When Si (interstitial Mg, double donor, second donor level, for Mg) is measured, the defect level below the conduction band is 0.25 eV. Researchers measured GaAs (simple donor, ionization energy, for Se) and found that its defect level below the conduction band is 0.006 eV. Researchers measured C (Fd-3m, diamond, donor, isolated substitutional, for N) and found that its defect level below the conduction band is 1.7 eV. When Ge (double acceptor, A2- state, for Co) is measured, the defect level below the conduction band is 0.31 eV. Researchers measured Si (single acceptor, 0/-, for vacancy-oxygen pair) and found that its defect level below the conduction band is 0.17 eV. Researchers measured Ge (donor, substitutional, ionization energy, for As) and found that its defect level below the conduction band is 0.013 eV. When SiC (P63mc, 4H, donor, for V) is measured, the defect level below the conduction band is 1.4 eV. When GaP (deep acceptor on Ga site, Fe2+ (5E) level to conduction band, optical, for Fe) is measured, the defect level below the conduction band is 1.4 eV. Researchers measured Si (for AgHx complex) and found that its defect level below the conduction band is 0.09 eV. Researchers measured Si (interstitial Cr, donor (0/+), proposed identity, for Cr) and found that its defect level below the conduction band is 0.22 eV. Researchers measured Si (iron-boron pair, p-type Si, for FeB pair) and found that its defect level below the conduction band is 0.23 eV. When GaP (electron trap, for Zn-O nearest-neighbour complex) is measured, the defect level below the conduction band is 0.3 eV. Researchers measured Si (double donor, shallow B-center (Te0), thermal activation energy, for Te) and found that its defect level below the conduction band is 0.2 eV. When Si (after room-temperature storage; donor or acceptor nature disputed, for Fe) is measured, the defect level below the conduction band is 0.55 eV. When CaF2 (divalent rare-earth ion, photoionization threshold, for Tm, 77 K) is measured, the defect level below the conduction band is 3.3 eV. Researchers measured MgO (donor, Fe2+/Fe3+ on Mg site, thermal ionisation, bulk, for Fe) and found that its defect level below the conduction band is 3.3 eV. When Si (E40' level, for TiH complex) is measured, the defect level below the conduction band is 0.07 eV. Researchers measured GaP (F-43m, zincblende, donor, Ga site, for Li) and found that its defect level below the conduction band is 0.061 eV. When GaAs (shallow donor, low concentration, for Te) is measured, the defect level below the conduction band is 0.006 eV. When SiC (6H, donor, for N) is measured, the defect level below the conduction band is 0.081 eV. Researchers measured Si (donor, for Cu, 300 K) and found that its defect level below the conduction band is 0.88 eV. Researchers measured GaN (film, acceptor, optical absorption threshold, for Mn) and found that its defect level below the conduction band is 1.9 eV. Researchers measured Si (interstitial boron-interstitial oxygen complex, after electron irradiation, for B_i-O_i) and found that its defect level below the conduction band is 0.27 eV. Researchers measured C (Fd-3m, diamond, deep donor, approximate, for N) and found that its defect level below the conduction band is 1.7 eV.